Laboratory data

composition, source, heat capacity [J/(mol K)]
"SrS (Fm-3m, B1, 298 K)", measured, 48.7
"C (Fd-3m, diamond, 293 K)", measured, 6.08
Ag (bulk), measured, 25.3
Fe (298 K), measured, 25.07
"Sn (β, 300 K)", measured, 26.9
Te (293 K), measured, 25.1
Cr (298 K), measured, 23.6
"Ti (hcp, 300 K)", measured, 25